OsS2 (Pa-3, at 700 nm, erlichmanite (pyrite type), natural mineral with minor Rh and Ir) by measurement -> reflectance 40 %
Cr (at 619.9 nm) by measurement -> reflectance 64 %
Ni (at 1000 nm) by measurement -> reflectance 77 %
Cu3BiS3 (P212121, at 580 nm, wittichenite, R2, maximum polarisation) by measurement -> reflectance 35 %
AgHgAsS3 (C2/c, at 400 nm, laffittite, R1, lower of two polarisations) by measurement -> reflectance 34 %
HgSb4S8 (C2/c, at 640 nm, livingstonite, R2, maximum for polarised light) by measurement -> reflectance 37 %
HgS (at 600 nm, cinnabar, maximum) by measurement -> reflectance 28 %
Ni3S2 (heazlewoodite, in air, visible light, rounded) by measurement -> reflectance 52 %
Pd (at 1000 nm) by measurement -> reflectance 72 %
UO2 (at 647 nm, 2500 K) by measurement -> reflectance 16 %
Cu5AgPbS4 (at 700 nm, furutobeite, R1 polarisation) by measurement -> reflectance 34 %
CuFeSe2 (at 470 nm, eskebornite, in the basal plane) by measurement -> reflectance 31 %
Cu3FeS4 (at 580 nm, idaite, R1, polarised) by measurement -> reflectance 31 %
NaF (at 40000 nm, polished surface) by measurement -> reflectance 75 %
Al (film, at 2000 nm) by measurement -> reflectance 97 %
CoAsS (at 546 nm, cobaltite) by measurement -> reflectance 50 %
Al (at 1600 nm, polished surface, 697 K) by measurement -> reflectance 91 %
SrSO4 (at 22000 nm, celestine, along b) by measurement -> reflectance 6.2 %
Ag (film, at 500 nm, evaporated film, 298 K) by measurement -> reflectance 98 %
As2S3 (P21/c, at 640 nm, orpiment, R2, higher polarised reflectance) by measurement -> reflectance 25 %
Cu (at 11000 nm) by measurement -> reflectance 98 %
FeS2 (pyrite, white light, in air, reference standard) by measurement -> reflectance 54 %
Pb2Mn2Si2O9 (Pbcn, at 400 nm, kentrolite, R1, minimum reflectance direction) by measurement -> reflectance 15 %
Ag (at 10600 nm, listed for 9-11 um band) by measurement -> reflectance 99 %